In the laboratory, LiF (Fm-3m, NaCl type, 298 K) shows a formation enthalpy of -147.1 kcal/mol.